Experimental results

K0.465Na0.465Li0.07Nb0.93Bi0.07O3 (ceramic, perovskite, monoclinic cell) | measured | unit cell a = 3.973 Å, b = 3.958 Å, c = 3.996 Å